Experimental results

[measured] Nb0.25Hf0.75 (Im-3m, polycrystal, bcc, cold-worked): unit cell = a = 3.51 Å
[measured] Cs2TeCl6 (Fm-3m, cubic): unit cell = a = 10.45 Å
[measured] CdS (cubic cell): unit cell = a = 5.82 Å
[measured] UInPt (P-62m, Fe2P type): unit cell = c = 4.06 Å
[measured] CuInSe2 (zincblende, high-temperature cubic phase): unit cell = a = 5.86 Å
[measured] Ca9H2Si6O18(OH)8(H2O)6 (jennite): unit cell = a = 10.59 Å, b = 7.28 Å, c = 10.84 Å
[measured] PbO (massicot): unit cell = a = 5.5 Å, b = 4.74 Å, c = 5.88 Å
[measured] ScFeSi2 (MnTiSi2 type): unit cell = a = 8.96 Å, b = 9.74 Å
[measured] WO3 (ε (monoclinic), phase stable below -40 C): unit cell = a = 5.28 Å, b = 5.16 Å, c = 7.66 Å
[measured] CsI3 (orthorhombic): unit cell = a = 6.83 Å, b = 9.97 Å, c = 11.04 Å
[measured] YSi: unit cell = a = 4.25 Å
[measured] Ta3O7F (orthorhombic, cell 16.690 x 3.935 x 8.915 A): unit cell = a = 16.69 Å, b = 3.94 Å, c = 8.91 Å
[measured] YbVO4 (I41/amd, ZrSiO4 type): unit cell = a = 7.02 Å, c = 6.23 Å
[measured] PbO (P4/nmm, litharge): unit cell = a = 3.99 Å, c = 5.01 Å
[measured] SnO (P4/nmm, powder, tetragonal, PbO type): unit cell = a = 3.8 Å, c = 4.84 Å
[measured] Cr3P (Fe3P type): unit cell = a = 9.19 Å, c = 4.56 Å